- K2Cr2O7 (enthalpy of atomisation at 298.15 K, 298.15 K): cohesive energy (experimental) 4777.4 kJ/mol